Measured properties

[experimental] Ba2CuO2Cl (R-3m): unit cell = a = 4.264 Å, c = 28.57 Å